Experimental results

| formula | unit cell, experimental |
|---|---|
| (NH4)3NbOF6 (powder, cubic) | a = 9.31 Å |
| BC3 (cubic, diamond-like, after laser heating at 25 GPa, broad peaks, uncertainty 0.165 A) | a = 3.619 Å |
| U2RhC2 (I4/mmm, filled MoSi2 type) | a = 3.464 Å |
| Nd4.67(GeO4)3O (P63/m, D type, hexagonal) | a = 9.75 Å, c = 7.15 Å |
| Cu3(Cr(CN)6)2(H2O)6 (powder) | a = 10.325 Å |
| TaFeTe4 (β, after heating to 450 °C, coexisting with α phase) | b = 12.437 Å |
| Ba3.75Nd9.5Ti18O54 (ceramic, orthorhombic, c-doubled cell) | a = 12.252 Å, b = 22.316 Å, c = 7.66 Å |
| Co3Hf (Fd-3m, C15, 298 K) | a = 6.833 Å |
| YBa2Cu3O6 (tetragonal oxygen-defect perovskite) | a = 3.859 Å |
| NH4I (rock-salt type (radical centres), phase stable above -18 C) | a = 7.24 Å |
| NiFe2O4 (Fd-3m, powder, spinel) | a = 8.343 Å |
| CdMn2O4 (spinel, face-centred spinel cell) | a = 8.22 Å |
| CuLi2Fe(CN)6 (J2_1 or related type) | a = 9.98 Å |
| NH4BF4 (NaCl type (radical centres), high-temperature form) | a = 7.55 Å |
| Nb4N3 (γ, tetragonal, nitrogen-rich form) | a = 4.386 Å, c = 4.335 Å |
| ZrB2 (P6/mmm, AlB2 type) | a = 3.169 Å, c = 3.53 Å |